{"formula": "HgTe (for Hg-Te)", "source": "experimental", "bond length [Å]": 2.81}
{"formula": "Bi0.8Dy0.2FeO3 (Pnma, ceramic, two shortest bonds of octahedron; sample also contains R3c phase, for Fe-O, 298 K)", "source": "experimental", "bond length [Å]": 1.976}